Experimental results

Cu (film, at 450 nm) | lab-measured | reflectance 58 %
Al (at 950 nm) | lab-measured | reflectance 90 %
Au (film, at 1500 nm, freshly evaporated) | lab-measured | reflectance 99 %
NiSe (at 640 nm, mäkinenite, R1, polished section) | lab-measured | reflectance 57 %
Hg3CrO4S2 (P21/c, at 470 nm, edoylerite, lower of two polarisations) | lab-measured | reflectance 18 %
Al (film, at 400 nm, freshly evaporated mirror coating, 293 K) | lab-measured | reflectance 92 %
Ni (at 12398 nm) | lab-measured | reflectance 98 %
PbTe (altaite, white light (3050 K source), relative to pyrite 54.5%, 298 K) | lab-measured | reflectance 66 %
CaWO4 (scheelite, rounded value) | lab-measured | reflectance 10 %
Si (amorphous, at 500 nm, mainly polished surfaces, 298 K) | lab-measured | reflectance 48 %
Re (at 436 nm, abraded surface) | lab-measured | reflectance 51 %
Ni (at 500 nm, thick layer) | lab-measured | reflectance 61 %
SiO2 (visible light) | lab-measured | reflectance 4 %
Pt (at 600 nm) | lab-measured | reflectance 69 %
AsS (realgar, ore microscopy, visible light) | lab-measured | reflectance 18 %
CaTiO3 (Pnma, at 589 nm, perovskite, natural mineral) | lab-measured | reflectance 16 %
Al (film, at 220 nm, normal incidence, mirror coating) | lab-measured | reflectance 92 %
NiS (at 540 nm, millerite, maximum) | lab-measured | reflectance 55 %
FeAs2 (Pnnm, at 546 nm, löllingite, R1 polarisation, in air) | lab-measured | reflectance 53 %
Bi2S3 (bismuthinite, white light (3050 K source), relative to pyrite 54.5%, mean over orientations, 298 K) | lab-measured | reflectance 45 %
Bi2Te3 (tellurobismuthite, mean, green light, in air) | lab-measured | reflectance 64 %
Au (film, at 10600 nm, evaporated film, 298 K) | lab-measured | reflectance 98 %
As4S (at 700 nm, duranusite, R1, lower of two polarisations) | lab-measured | reflectance 27 %
SiO2 (at 500 nm, quartz, 298 K) | lab-measured | reflectance 4 %